Laboratory data

According to lab measurements, WO2 (298 K) has a formation enthalpy of -570.66 kJ/mol.
According to lab measurements, Ni3P (I-4, Fe3P type, from red phosphorus) has a formation enthalpy of -202.5 kJ/mol.
According to lab measurements, LiFePO4 (triphylite, 298 K) has a formation enthalpy of -1616 kJ/mol.
In the laboratory, ZrCl2 shows a formation enthalpy of -520 kJ/mol.
According to lab measurements, Ce2O3 has a formation enthalpy of -1790 kJ/mol.
In the laboratory, Fe(OH)3 (298.15 K) shows a formation enthalpy of -822.99 kJ/mol.
According to lab measurements, As2O3 (monoclinic, 298.15 K) has a formation enthalpy of -664 kJ/mol.
According to lab measurements, VO2Cl (298 K) has a formation enthalpy of -766.2 kJ/mol.
In the laboratory, Cr2N (298 K) shows a formation enthalpy of -105.34 kJ/mol.
In the laboratory, MgSO4(H2O)1 (amorphous, 298 K) shows a formation enthalpy of -1574.1 kJ/mol.
In the laboratory, NiBr2 (298 K) shows a formation enthalpy of -227 kJ/mol.
According to lab measurements, V0.6Al0.4 has a formation enthalpy of -16 kJ/mol.
According to lab measurements, Mn3(PO4)2 (298 K) has a formation enthalpy of -3066 kJ/mol.
In the laboratory, Am2O3 shows a formation enthalpy of -1692 kJ/mol.
In the laboratory, Bi2Te3 (298 K) shows a formation enthalpy of -78.24 kJ/mol.
In the laboratory, Ca3(PO4)2 (β (low whitlockite), 298 K) shows a formation enthalpy of -4120.8 kJ/mol.
According to lab measurements, CdSb (Pbca, 298 K) has a formation enthalpy of -15.1 kJ/mol.
According to lab measurements, Cs2UO4 (powder, from sulphate cycle, 298.15 K) has a formation enthalpy of -1927.1 kJ/mol.
According to lab measurements, Ce(NO3)3(H2O)6 (298 K) has a formation enthalpy of -3051 kJ/mol.
In the laboratory, Nb2C (298 K) shows a formation enthalpy of -195 kJ/mol.
According to lab measurements, Eu2O3 (cubic) has a formation enthalpy of -1628 kJ/mol.
In the laboratory, MgI2 (298 K) shows a formation enthalpy of -359.8 kJ/mol.
According to lab measurements, Ca3Al2(SiO4)0.41(OH)10.36 (hydrogarnet, 298 K) has a formation enthalpy of -5699 kJ/mol.
According to lab measurements, KClO3 (298 K) has a formation enthalpy of -382 kJ/mol.